The bandgap is 4.2 eV for BeSe and 0 eV for MoBe12.